| compound | standard entropy [J/(mol K)], lab-measured |
|---|---|
| SiC (α, hexagonal, 298 K) | 16.48 |
| Ba(OH)2 (298 K) | 107 |